Experimental results

compound & method & unit cell \\
\hline
Mn0.304Pd0.696 (long-period antiphase-domain superstructure) & experiment & a = 3.93 Å, c = 15.05 Å \\